- FeS2O3 (Fe 3p, C 1s reference 285 eV, for Fe): core-level binding energy (lab-measured) 56.4 eV
- Pd0.246Ag0.754 (3p1/2, for Ag): core-level binding energy (lab-measured) 603.5 eV
- KCl (2p1/2, for Cl): core-level binding energy (lab-measured) 199 eV
- GaN (film, (0001) face, N 1s, C 1s at 284.8 eV, p-type Mg-doped, no acid cleaning, for N): core-level binding energy (lab-measured) 397.1 eV
- CoO (film, 2p3/2, as-grown film, for Co): core-level binding energy (lab-measured) 780 eV
- CuSO4 (O 1s, for O): core-level binding energy (lab-measured) 532.2 eV
- Po (5p3/2, for Po): core-level binding energy (lab-measured) 104 eV
- CaO (powder, cubic, O 1s, lowest-energy fitted component, assigned to lattice O2-, for O): core-level binding energy (lab-measured) 530.65 eV
- HgS (red, 4f7/2, ref Au 4f7/2 84.0 eV, for Hg): core-level binding energy (lab-measured) 100.7 eV
- TiO2 (film, O 1s, native oxide on Ti6Al4V, C 1s at 285.0 eV, for O): core-level binding energy (lab-measured) 530.4 eV
- Th (4f5/2, for Th): core-level binding energy (lab-measured) 342.4 eV
- Sn (3d, for Sn): core-level binding energy (lab-measured) 484.87 eV
- Cr(OH)3 (1s, for O): core-level binding energy (lab-measured) 531.2 eV
- Ru (3d5/2, for Ru): core-level binding energy (lab-measured) 279.9 eV
- Cs11O3Rb7 (4p3/2, for Rb): core-level binding energy (lab-measured) 15.3 eV
- Ni(OH)2 (2p3/2 main line, for Ni): core-level binding energy (lab-measured) 856.2 eV